Laboratory data

composition & method & formation enthalpy [kJ/mol] \\
\hline
UO3 (298 K) & experiment & -1263.6 \\
AlBr3 (298.15 K) & experiment & -511.28 \\
VO2Cl (298 K) & experiment & -756 \\
Fe(OH)2 (P-3m1, C6 type, 298.15 K) & experiment & -569 \\
BaSO4 (298 K) & experiment & -1466.2 \\
Ca3(PO4)2 (β, whitlockite, 298 K) & experiment & -4120.8 \\
FeCr2S4 (daubreelite, 298.15 K) & experiment & -566.8 \\
CaSO4 (298 K) & experiment & -1434.1 \\
Li3AsO4 (orthorhombic, 298 K) & experiment & -1623.4 \\
Mn2O3 (orthorhombic) & experiment & -958 \\
MgSiO3 (clinoenstatite, 298 K) & experiment & -1548.5 \\
AuCu (AuCu I, 298 K) & experiment & -17.9 \\